Measurements on PbZr0.62Ti0.38O3 (ceramic, sintered in air, poled at 4 MV/m) yield a piezoelectric coefficient d31 of -13 pC/N.